- S (at 589 nm): birefringence (lab-measured) 0.288
- Mn7Si3O12(OH)2 (at 589 nm, leucophoenicite): birefringence (lab-measured) 0.031
- Mn3B7O13Cl (at 589 nm, chambersite): birefringence (lab-measured) 0.012
- BaTiO3 (at 450 nm): birefringence (lab-measured) 0.097